Measured properties

Experiment gives Ag (mean coefficient, 273 to 373 K) a linear thermal expansion coefficient of 19.5 10⁻⁶/K.
Experiments find that YB12 (300 K) has a linear thermal expansion coefficient of 3.6 10⁻⁶/K.